Laboratory data

In the laboratory, PdSe (Pd(3) site, shorter pair, for Pd-Se) shows a bond length of 2.39 Å.
In the laboratory, W (Im-3m, bcc, for W-W, 298 K) shows a bond length of 2.734 Å.
In the laboratory, PbS (Fm-3m, galena, for Pb-S) shows a bond length of 2.966 Å.
According to lab measurements, Fe2SiO4 (fayalite (olivine), mean of six, M2 site, for Fe-O) has a bond length of 2.177 Å.
In the laboratory, KSb (P21/c, LiAs type, monoclinic, shorter of two chain distances, for Sb-Sb) shows a bond length of 2.81 Å.
In the laboratory, K1.75Pt(CN)4(H2O)1.5 (Pt-Pt spacing along stacked-anion chain, for Pt-Pt) shows a bond length of 2.96 Å.
According to lab measurements, LiMnPO4 (mean over octahedral Li-O distances, for Li-O) has a bond length of 2.17 Å.
In the laboratory, VF3 (for V-F) shows a bond length of 1.94 Å.
In the laboratory, BaSbF5 (Pbcm, shortest, apical F, for Sb-F) shows a bond length of 1.97 Å.
According to lab measurements, CdS (four-coordinate Cd, for Cd-S) has a bond length of 2.53 Å.
In the laboratory, BN (P63mc, wurtzite, for B-N) shows a bond length of 1.575 Å.
According to lab measurements, Ru (P63/mmc, hexagonal, shorter of two neighbour distances, for Ru-Ru) has a bond length of 2.65 Å.
According to lab measurements, YMnO3 (hexagonal, equatorial Mn-O3, after strong-gravity treatment, for Mn-O, 298 K) has a bond length of 2.053 Å.
According to lab measurements, Zn(N2H4)2Cl2 (C2/m, for N-N) has a bond length of 1.46 Å.
According to lab measurements, Ba3Al3P5 (R-3c, Ba1-P1 bond, for Ba-P) has a bond length of 3.415 Å.
According to lab measurements, BeAl2O4 (chrysoberyl, mean of six, octahedral Al(1) site, for Al-O) has a bond length of 1.89 Å.
In the laboratory, LiNH2BH3 (Pbca, β, Li1 site, for Li-N) shows a bond length of 1.93 Å.
In the laboratory, CsCl (Fm-3m, film, rock-salt, vapour-deposited on a cleavage surface, for Cs-Cl) shows a bond length of 3.47 Å.
According to lab measurements, LiF (cation-anion spacing, half the cubic cell edge, for Li-F) has a bond length of 2.01 Å.
According to lab measurements, H2O (ice, for O-H) has a bond length of 1.01 Å.
In the laboratory, BaMnF4 (Cmc21, orthorhombic, mean of 8 distances, for Ba-F, 298 K) shows a bond length of 2.745 Å.
According to lab measurements, U2N2Te (I4/mmm, (Na0.25Bi0.75)2O2Cl type, for U-N) has a bond length of 2.31 Å.
In the laboratory, Al2Si2O5(OH)4 (Cc, nacrite, mean over octahedral site Al(1), for Al-O) shows a bond length of 1.915 Å.
In the laboratory, Nb2O5 (I4/mmm, M, shortest bond at Nb(3) site, uncertainty 0.07 A, for Nb-O) shows a bond length of 1.82 Å.
In the laboratory, UAs (Fm-3m, NaCl type, for U-As) shows a bond length of 2.88 Å.
According to lab measurements, Y (P63/mmc, hcp, for Y-Y) has a bond length of 3.6 Å.
In the laboratory, Bi2Te2Se (for Bi-Te) shows a bond length of 3.05 Å.
In the laboratory, CsReCl4 (Ama2, terminal Cl in Re3 plane, for Re-Cl) shows a bond length of 2.502 Å.
In the laboratory, TlCl2 (I41/a, scheelite type, Tl(III)-Cl, for Tl-Cl) shows a bond length of 2.42 Å.
According to lab measurements, Gd3Ga5O12 (Ia-3d, garnet, shorter of the two dodecahedral-site bond lengths, for Gd-O) has a bond length of 2.354 Å.
In the laboratory, ThOS (for Th-O) shows a bond length of 2.416 Å.
In the laboratory, In2Mo6Te6 (hexagonal chain compound, for In-Te) shows a bond length of 3.48 Å.